Reported measurements

[measured] S2Cl2: melting point = -76.5 °C
[measured] Ca4Al6O12SO4 (ye'elimite): melting point = 1590 °C
[measured] Ni3S2 (cubic): melting point = 790 °C
[measured] TiC: melting point = 3150 °C